Q: What density has been measured for CuCo2S4 (Fd-3m, carrollite)?
A: 4.8 g/cm³.

Q: What density has been measured for BeAl2O4 (chrysoberyl, natural alexandrite, Brazil)?
A: 3.7 g/cm³.

Task: give the experimental result for CuErS2 (orthorhombic CuErS2 type).
Answer: density 6 g/cm³

Task: give the experimental result for FeSO4(H2O)7 (P21/c, melanterite, measured specific gravity).
Answer: density 1.9 g/cm³

Q: What density has been measured for Tb?
A: 8.2 g/cm³.

Q: What density has been measured for Pb (Fm-3m, fcc, average of six determinations, rolled and electrolytic lead, 298 K)?
A: 11 g/cm³.

Task: give the experimental result for BaGeOS2 (orthorhombic, calculated from X-ray cell).
Answer: density 3.8 g/cm³

Task: give the experimental result for AgGaGe5Se12 (orthorhombic γ-phase, calculated from X-ray cell).
Answer: density 4.7 g/cm³